What is the forbidden gap of Co4Sc5Si10? It has none, as it is a metal. Another example is CuBaSiTe3, with a forbidden gap of approximately 1.65 eV. Cu2PbSiS4 is known to have a forbidden gap of about 1.69 eV. Fe3Si has no forbidden gap: it is a metal.